As measured, SiO2 (α-quartz, constant field) is found to have an elastic constant C33 of 105.78 GPa. As measured, Mg2SiO4 (forsterite, 700 K) is found to have an elastic constant C33 of 223.6 GPa. LiIO3 (α, hexagonal, 293 K) was studied experimentally, and its elastic constant C33 equals 57 GPa. As measured, Mg (hcp) is found to have an elastic constant C33 of 58.7 GPa. As measured, CdS (P63mc, wurtzite) is found to have an elastic constant C33 of 93.9 GPa. SiO2 (α-quartz, 300 K) was studied experimentally, and its elastic constant C33 equals 103.9 GPa. Cd (P63/mmc, hcp (Mg type)) was studied experimentally, and its elastic constant C33 equals 49.9 GPa. NH3SO3 (orthorhombic, 293 K) was studied experimentally, and its elastic constant C33 equals 41.83 GPa. As measured, Al2O3 (R-3c, corundum, 1200 K) is found to have an elastic constant C33 of 461.1 GPa. As measured, Zr (P63/mmc, α, hcp, adiabatic, 292.85 K) is found to have an elastic constant C33 of 164.9 GPa. AlN (P63mc, wurtzite) was studied experimentally, and its elastic constant C33 equals 395 GPa. C (graphite) was studied experimentally, and its elastic constant C33 equals 36 GPa. As measured, Y (hexagonal, 293 K) is found to have an elastic constant C33 of 76.9 GPa. As measured, ZnSO4(H2O)7 (orthorhombic, 298 K) is found to have an elastic constant C33 of 32 GPa. As measured, Mg2SiO4 (wadsleyite, adiabatic, 298 K) is found to have an elastic constant C33 of 273 GPa. LiTaO3 (298 K) was studied experimentally, and its elastic constant C33 equals 275 GPa.